Experiments find that Fe3B7O13Cl (R3c, trigonal boracite, from X-ray cell, 298 K) has a density of 3.6 g/cm³. Experiment gives EuS (cubic) a density of 5.7 g/cm³. Experiment gives Na5K2Ca(Al6Si6O24)(S5)(SH) (sulfhydrylbystrite, calculated from X-ray cell) a density of 2.4 g/cm³. Experiments find that TiP has a density of 4.3 g/cm³. Experiment gives Tc (hexagonal close-packed) a density of 11 g/cm³. Experiment gives NiAl0.2Fe1.8O4 (ceramic, X-ray density) a density of 5.3 g/cm³. Experiment gives Na3Li3Al2F12 (Ia-3d, cryolithionite) a density of 2.8 g/cm³. Experiment gives LiGaS2 (calculated X-ray density) a density of 2.9 g/cm³. Experiment gives CsICl4 (263 K) a density of 3.4 g/cm³. Experiments find that Mn (293 K) has a density of 7.4 g/cm³. Experiments find that Pr2(SO4)3(H2O)5 (C2/c, monoclinic) has a density of 3.2 g/cm³. Experiments find that Sn (tetragonal, natural mineral) has a density of 7.2 g/cm³.